Experimental results

## K2SO4 (at about 25 MHz)
Experimental results
static permittivity: 6.45

## TbTiTaO6 (ceramic, microwave)
Experimental results
static permittivity: 36.8

## CaNdAlO4 (microwave frequency)
Experimental results
static permittivity: 18

## Pb0.25Ca0.75(Mg0.3333Nb0.6667)0.75Ti0.25O3 (ceramic, at microwave frequency)
Experimental results
static permittivity: 60

## (Pb0.94Sr0.06)(Ti0.47Zr0.53)O3 (ceramic, poled, along poling axis, constant strain (clamped))
Experimental results
static permittivity: 635

## CdTe (cubic, -43m)
Experimental results
static permittivity: 9.4

## Pb1.05Ti0.05Nb1.95O6 (ceramic, orthorhombic, poled ceramic, eps33, 91.2% dense, 298 K)
Experimental results
static permittivity: 165

## YbTiNbO6 (ceramic, at 7.4 GHz)
Experimental results
static permittivity: 22